Q: What bond length has been measured for Sr2P2O7 (α, average, terminal O, for P-O)?
A: 1.5 Å.

Task: give the experimental result for KAlSi3O8 (low microcline, mean over T2m tetrahedron, Pellotsalo, for Si-O).
Answer: bond length 1.612 Å

Task: give the experimental result for U3O8 (β, shortest U-O, two neighbours of one-third of U atoms, for U-O).
Answer: bond length 1.89 Å

Task: give the experimental result for Zr(SO4)2(H2O)4 (average of eight-fold coordination, for Zr-O).
Answer: bond length 2.18 Å

Task: give the experimental result for W (for W-W).
Answer: bond length 2.734 Å

Task: give the experimental result for TiO2 (Pbca, brookite, average of the six Ti-O bonds, for Ti-O, 553 K).
Answer: bond length 1.961 Å

Q: What bond length has been measured for MnS (F-43m, sphalerite (B3), for Mn-S)?
A: 2.431 Å.

Q: What bond length has been measured for Ho (P63/mmc, hcp, for Ho-Ho, 298 K)?
A: 3.486 Å.

Q: What bond length has been measured for CaPd(CN)4(H2O)5 (C2-N2, uncertainty about 0.05 A, for C-N)?
A: 1.12 Å.

Q: What bond length has been measured for Fe3Al2Si3O12 (Ia-3d, almandine garnet, shorter of two distances, 8-fold site, for Fe-O)?
A: 2.22 Å.

Task: give the experimental result for TlBr (Pm-3m, CsCl type, for Tl-Br).
Answer: bond length 3.443 Å

Task: give the experimental result for VMoO5 (P4/n, for Mo-O).
Answer: bond length 1.764 Å

Task: give the experimental result for Bi5(AlCl4)3 (R-3c, for Al-Cl).
Answer: bond length 2.13 Å

Q: What bond length has been measured for Al(SO4)F(H2O)5 (Pbca, khademite, for Al-F)?
A: 1.734 Å.

Task: give the experimental result for MgSO4(H2O)4 (water-sulfate bond with O...O 2.83 A, angle 163 deg, for O-H).
Answer: bond length 0.96 Å

Q: What bond length has been measured for SiS2 (low-pressure phase, for Si-S)?
A: 2.14 Å.

Q: What bond length has been measured for Mn15Si26 (I-42d, shortest of several inequivalent distances, for Si-Si)?
A: 2.39 Å.

Task: give the experimental result for Li4GeO4 (low-temperature, average, four-coordinated Li, for Li-O).
Answer: bond length 1.98 Å

Q: What bond length has been measured for NaCl (rock-salt, for Na-Cl)?
A: 2.82 Å.

Task: give the experimental result for La0.5Ca0.5MnO3 (Pnma, powder, orthorhombic perovskite, shortest Mn-O(2) bond, nominal composition, for Mn-O, 300 K).
Answer: bond length 1.8781 Å

Task: give the experimental result for Rb2Pd(CN)4(H2O)1 (C1 site, uncorrected for thermal motion, for Pd-C).
Answer: bond length 1.967 Å

Task: give the experimental result for CdO (mean metal-anion distance, for Cd-O).
Answer: bond length 2.348 Å

Task: give the experimental result for HfSiO4 (I41/amd, hafnon, zircon type, shorter 4 of 8 bonds, for Hf-O).
Answer: bond length 2.115 Å

Task: give the experimental result for Na2ZnCl4(H2O)3 (hexagonal, for Zn-Cl).
Answer: bond length 2.26 Å

Q: What bond length has been measured for Sm2(SO4)3(H2O)8 (to O(2), one of eight Sm-O, for Sm-O)?
A: 2.341 Å.

Q: What bond length has been measured for Ni (extrapolated to 0 K, for Ni-Ni)?
A: 2.49 Å.

Q: What bond length has been measured for Pu (γ, for Pu-Pu, 508 K)?
A: 3.026 Å.

Task: give the experimental result for MnCl2(H2O)4 (water H2O(1), first H, for O-H).
Answer: bond length 0.964 Å

Task: give the experimental result for CuSO4(H2O)3 (equatorial Cu-O in elongated CuO6 octahedron, for Cu-O).
Answer: bond length 1.96 Å

Task: give the experimental result for Cu3AsS4 (enargite, Cu(1) site, two longest bonds, for Cu-S).
Answer: bond length 2.38 Å

Task: give the experimental result for NbSe2 (CdX2 type, for Nb-Se).
Answer: bond length 2.59 Å

Q: What bond length has been measured for TiO2 (P42/mnm, rutile, four shorter bonds of octahedron, for Ti-O)?
A: 1.949 Å.